Measured properties

Experiments find that VN (Fm-3m, rock salt) has a heat capacity of 38 J/(mol K).

Experiments find that ZnS (F-43m, sphalerite, 298 K) has a heat capacity of 46.02 J/(mol K).

Experiment gives Cu3Sn (298 K) a heat capacity of 101 J/(mol K).

Experiments find that Ag2S (acanthite, 298 K) has a heat capacity of 76.53 J/(mol K).